- Si (interstitial oxygen, for O): diffusion prefactor D0 (experimental) 0.17 cm²/s
- GaAs (for Zn): diffusion prefactor D0 (experimental) 96.8 cm²/s
- InP (F-43m, zincblende, for Ag): diffusion prefactor D0 (experimental) 0.00036 cm²/s
- TaSi2 (amorphous, for P, 933 to 1183 K): diffusion prefactor D0 (experimental) 2e-08 cm²/s
- FeAl (Pm-3m, B2, approximate composition, for In): diffusion prefactor D0 (experimental) 54 cm²/s
- HfC0.97 (for C, 2473 to 3073 K): diffusion prefactor D0 (experimental) 63 cm²/s
- Mo (first of two exponential terms, for Mo, 1360 to 2773 K): diffusion prefactor D0 (experimental) 0.13 cm²/s
- Zr (polycrystal, β, high-energy term of two-exponential fit, for Zr, 1173 to 2023 K): diffusion prefactor D0 (experimental) 1.34 cm²/s
- Mo (intrinsic diffusion coefficient, for Nb): diffusion prefactor D0 (experimental) 1000 cm²/s
- U (γ, chemical diffusion, dilute solute, for Ce, 1073 to 1273 K): diffusion prefactor D0 (experimental) 3.92 cm²/s
- Fe (γ, for V, 1375 to 1629 K): diffusion prefactor D0 (experimental) 0.62 cm²/s
- Be (polycrystal, for Ag, 929 to 1170 K): diffusion prefactor D0 (experimental) 6.2 cm²/s
- Na (Im-3m, bcc, lattice self-diffusion, for Na): diffusion prefactor D0 (experimental) 0.004 cm²/s
- Ag0.9858Sb0.0142 (for Ag, 823 to 1173 K): diffusion prefactor D0 (experimental) 0.275 cm²/s
- U0.98Mo0.02 (γ, chemical interdiffusion, for Mo, 1123 to 1323 K): diffusion prefactor D0 (experimental) 2.2 cm²/s
- CdAu (for Au, 573 to 863 K): diffusion prefactor D0 (experimental) 0.17 cm²/s
- Si (neutral defect component, equilibrium, for B): diffusion prefactor D0 (experimental) 0.037 cm²/s
- Si (approximate value, for As): diffusion prefactor D0 (experimental) 40 cm²/s
- Cu2O (constant oxygen pressure 135 torr, includes defect formation enthalpy, for O): diffusion prefactor D0 (experimental) 0.0065 cm²/s
- Si (extrinsic, oxidation-enhanced, dry O2 anneal, for P, along [111], 1273 to 1473 K): diffusion prefactor D0 (experimental) 0.00046 cm²/s
- Fe0.982V0.018 (bcc, paramagnetic, linear Arrhenius region above about 900 C, tentative, for Fe): diffusion prefactor D0 (experimental) 1.3 cm²/s
- Fe (Im-3m, polycrystal, α, paramagnetic, for Cr, 1043 to 1150 K): diffusion prefactor D0 (experimental) 90 cm²/s
- Fe (Fm-3m, fcc, for N): diffusion prefactor D0 (experimental) 0.107 cm²/s
- Ti (β, low-temperature term of two-exponential fit, for Co, 1200 to 1900 K): diffusion prefactor D0 (experimental) 0.013 cm²/s
- Ni0.892Co0.108 (for Co, 1436 to 1666 K): diffusion prefactor D0 (experimental) 0.66 cm²/s
- Si (extrinsic, oxidation-enhanced, steam and O2 anneal, for P, along [111], 1273 to 1473 K): diffusion prefactor D0 (experimental) 0.00059 cm²/s
- Ni (chemical diffusion, for H, 673 to 1273 K): diffusion prefactor D0 (experimental) 0.00704 cm²/s
- Pb (2.0 at% Sn alloy, for Sn, 518 to 558 K): diffusion prefactor D0 (experimental) 4 cm²/s
- GaAs (for Zn, 1023 to 1273 K): diffusion prefactor D0 (experimental) 0.25 cm²/s
- Fe0.985Cr0.015 (for Fe, 953 to 1093 K): diffusion prefactor D0 (experimental) 4.2 cm²/s
- Fe0.71Ni0.29 (for Ni, 1173 to 1473 K): diffusion prefactor D0 (experimental) 1.4 cm²/s
- Ag0.9947Sb0.0053 (for Ag, 823 to 1173 K): diffusion prefactor D0 (experimental) 0.38 cm²/s